Measured properties

[experimental] Mo80N20 (amorphous, film, sputtered or evaporated): superconducting temperature = 8.3 K
[experimental] Ag0.03Tl0.97: superconducting temperature = 2.67 K
[experimental] Ge7Ir3: superconducting temperature = 0.87 K
[experimental] Bi2Sr2Ca0.62Y0.38Cu2O8 (Bi2212, underdoped by Y substitution, oxygen content nominal): superconducting temperature = 57 K
[experimental] ZrW2 (Fd-3m, C15): superconducting temperature = 2.7 K
[experimental] BaFe2(As0.67P0.33)2: superconducting temperature = 30 K
[experimental] MoN (Fm-3m, film, B1 (NaCl type), epitaxial on MgO, approximate): superconducting temperature = 11 K
[experimental] YPd2B2C (I4/mmm, LuNi2B2C type): superconducting temperature = 23 K
[experimental] La (α): superconducting temperature = 5 K
[experimental] Ta25Nb35Hf10Re10Ti20 (Im-3m, bcc, arc-melted, nominal composition): superconducting temperature = 3.62 K
[experimental] GaV4.5: superconducting temperature = 8.6 K
[experimental] Rb2KC60 (fcc, sample 2 of 2, nominal composition): superconducting temperature = 26.4 K